CoF2 was studied experimentally, and its Néel temperature equals 38 K.
Tb0.65Ho0.35 was studied experimentally, and its Néel temperature equals 196 K.